## ReCl3 (298 K)
Measured results
standard entropy: 129 J/(mol K)

## Ba(ClO4)2 (298 K)
Measured results
standard entropy: 249 J/(mol K)

## LiCl (298 K)
Measured results
standard entropy: 58 J/(mol K)

## Eu (Im-3m, bcc, 298 K)
Measured results
standard entropy: 77.78 J/(mol K)

## KCl (cubic, 298 K)
Measured results
standard entropy: 82.6 J/(mol K)

## RbBr (298 K)
Measured results
standard entropy: 108.35 J/(mol K)

## Ca (sII, 298.15 K)
Measured results
standard entropy: 41.6 J/(mol K)

## HgS (298 K)
Measured results
standard entropy: 83 J/(mol K)